Values from experiment

## Si (for B, 1073 K)
Lab-measured results
solid solubility: 2e+19 per cm³

## Si (maximum, for Ni, 1573 K)
Lab-measured results
solid solubility: 8e+17 per cm³

## CdTe (maximum, at maximum Cd vapour pressure, temperature approximate, for Ge, 1173 K)
Lab-measured results
solid solubility: 4e+18 per cm³

## C (Fd-3m, film, diamond, approximate, in (111) homoepitaxial layers, for P)
Lab-measured results
solid solubility: 3e+19 per cm³

## As2Se3 (amorphous, approximate, erfc profile extrapolated to surface, for Cu, 371.5 K)
Lab-measured results
solid solubility: 1.1e+19 per cm³

## SiC (P63mc, 6H, maximum, above 2500 C, for Sb)
Lab-measured results
solid solubility: 8e+16 per cm³

## GaAs (for Tm, 1423 K)
Lab-measured results
solid solubility: 4e+17 per cm³

## Si (lightly P-doped, 8e14 cm-3, for Co, 1073 K)
Lab-measured results
solid solubility: 5.1e+12 per cm³

## Si (total K content, disputed for possible surface contamination, for K, 823 K)
Lab-measured results
solid solubility: 5e+17 per cm³

## Si (some tabulated values extrapolated from lower temperatures, for Na, 1473 K)
Lab-measured results
solid solubility: 9e+18 per cm³

## Si (maximum, for S, 1598 K)
Lab-measured results
solid solubility: 3e+16 per cm³

## SiC ((000-1) face, for Ga, 2573 K)
Lab-measured results
solid solubility: 7e+18 per cm³

## SiC (maximum, doped during sublimation growth, for N)
Lab-measured results
solid solubility: 8e+20 per cm³

## SiC (maximum, for N)
Lab-measured results
solid solubility: 8e+20 per cm³

## SiC (P63mc, 4H, for Al)
Lab-measured results
solid solubility: 1e+21 per cm³

## Si (maximum, at the melting point, substitutional carbon, for C)
Lab-measured results
solid solubility: 3.5e+17 per cm³

## Ge (maximum, for Sb)
Lab-measured results
solid solubility: 1.3e+19 per cm³

## Si (for B)
Lab-measured results
solid solubility: 1e+21 per cm³

## InAs (co-doping, Zn/Se = 1:1, for Zn + Se, 1073 K)
Lab-measured results
solid solubility: 7.6e+20 per cm³

## Ge (for Sb, 1073 K)
Lab-measured results
solid solubility: 1e+19 per cm³

## SiC (P63mc, (0001) face, 6H, carbon face, for N, 2073 K)
Lab-measured results
solid solubility: 6.5e+20 per cm³

## InAs (Zn and Se together, Zn/Se = 3:1, for Zn+Se, 1073 K)
Lab-measured results
solid solubility: 2.4e+20 per cm³

## Si (at high temperature near the melting point, for P)
Lab-measured results
solid solubility: 1.3e+21 per cm³

## Si (for Cu, 1373 K)
Lab-measured results
solid solubility: 6e+17 per cm³

## SiC (solubility limit, for Cu)
Lab-measured results
solid solubility: 1.2e+17 per cm³

## GaP (maximum, at melting temperature of GaP, for Cr)
Lab-measured results
solid solubility: 1e+18 per cm³

## SiC (P63mc, (0001) face, 6H, carbon face, for Ga, 2273 K)
Lab-measured results
solid solubility: 5e+18 per cm³

## Ge (approximate, for Sn)
Lab-measured results
solid solubility: 5e+20 per cm³

## GaAs (for Au, 1173 K)
Lab-measured results
solid solubility: 2.5e+16 per cm³

## SiC (P63mc, 6H, maximum, above 2500 C, for As)
Lab-measured results
solid solubility: 5e+16 per cm³

## InAs (for Se, 973 K)
Lab-measured results
solid solubility: 1.4e+20 per cm³

## SiC (4H, maximum, approximate, for Al)
Lab-measured results
solid solubility: 2e+21 per cm³